Measured properties

## Ba (Im-3m, bcc (A2))
Measured results
Poisson's ratio: 0.276

## Gd3Sc2Ga3O12 (Ia-3d, garnet, Cr and Nd co-doped laser crystal)
Measured results
Poisson's ratio: 0.28

## Si ((111) face, maximum for (111))
Measured results
Poisson's ratio: 0.262

## InP (F-43m, zincblende, transverse strain along [1-1-2]; derived from measured elastic constants, along [1-11], 300 K)
Measured results
Poisson's ratio: 0.236

## Nb
Measured results
Poisson's ratio: 0.392

## Al2O3 (R-3c, sapphire, 298 K)
Measured results
Poisson's ratio: 0.232

## B4C (ceramic, dense single-phase, 298 K)
Measured results
Poisson's ratio: 0.2

## Y3Al5O12
Measured results
Poisson's ratio: 0.252